Values from experiment

composition, source, formation enthalpy [kJ/mol]
Mg(OH)2 (trigonal), experimental, -925
MgAlPO5, experimental, -2405
Zn3(PO4)2 (298 K), experimental, -2899.5
"MgO (Fm-3m, periclase, coarse crystals, 298.15 K)", experimental, -601.7
Sr3N2, experimental, -382
Na2SeO3, experimental, -963.6
Ti2O3, experimental, -1521.9
WO3, experimental, -819.4
"Be2SiO4 (phenakite, 298 K)", experimental, -2143.1
PbO, experimental, -220.9
"Al0.275Ni0.725 (α′, 298 K)", experimental, -41
"CaMgSi2O6 (diopside, 298.15 K)", experimental, -3201.5